Experiments find that MgO (square of refractive index, labelled sodium D line) has an electronic permittivity of 2.95.
Experiments find that Al2O3 (corundum, at optical frequencies, natural mineral, along c) has an electronic permittivity of 3.1.
Experiment gives CdSe an electronic permittivity of 6.
Experiment gives PbS (Fm-3m, NaCl type, 300 K) an electronic permittivity of 17.2.
Experiment gives CsBr an electronic permittivity of 2.78.
Experiment gives MgO an electronic permittivity of 3.01.
Experiments find that C (Fd-3m, diamond, square of optical refractive index) has an electronic permittivity of 5.66.
Experiments find that KCl (Fm-3m, sylvite, above 10^12 Hz) has an electronic permittivity of 2.2.
Experiment gives SrO (square of refractive index, labelled sodium D line) an electronic permittivity of 3.31.
Experiments find that CuGaTe2 (I-42d, chalcopyrite, from refractive index squared) has an electronic permittivity of 8.
Experiment gives CaO (square of refractive index, labelled sodium D line) an electronic permittivity of 3.28.
Experiments find that Sb2S3 (Pnma, orthorhombic, in the basal plane) has an electronic permittivity of 7.2.
Experiments find that FeSi2 (298 K) has an electronic permittivity of 27.6.
Experiment gives NaI (square of refractive index) an electronic permittivity of 2.91.
Experiments find that LiCl (square of refractive index) has an electronic permittivity of 2.8.
Experiments find that RbI has an electronic permittivity of 2.62.
Experiment gives NaF an electronic permittivity of 1.72.
Experiments find that SnS2 (in the basal plane) has an electronic permittivity of 7.6.
Experiments find that CaSO4(H2O)2 (gypsum, optical frequencies, along b) has an electronic permittivity of 2.32.
Experiments find that ZnS has an electronic permittivity of 5.2.
Experiments find that NaBr (Fm-3m, NaCl type) has an electronic permittivity of 2.62.
Experiment gives SiC (P63mc, α) an electronic permittivity of 6.9.
Experiments find that ZnO (P63mc, wurtzite, along c) has an electronic permittivity of 3.75.
Experiment gives CuBr (F-43m) an electronic permittivity of 4.06.
Experiment gives RbBr (at 589 nm, at sodium D line, not extrapolated to infinite wavelength) an electronic permittivity of 2.411.
Experiment gives AgCl an electronic permittivity of 4.01.
Experiment gives In0.53Ga0.47As (F-43m, zincblende, 300 K) an electronic permittivity of 11.34.
Experiment gives SnO2 (in the basal plane) an electronic permittivity of 3.785.
Experiments find that ZnO (P63mc, wurtzite, bulk, in the basal plane) has an electronic permittivity of 3.68.
Experiments find that Y2O3 (square of refractive index) has an electronic permittivity of 3.72.
Experiments find that AlP (F-43m) has an electronic permittivity of 7.56.
Experiment gives FeSi2 (polycrystal, orthorhombic, 298 K) an electronic permittivity of 27.6.